Experiment gives Pb0.2Sn0.8Te (powder) a unit cell of a = 6.346 Å.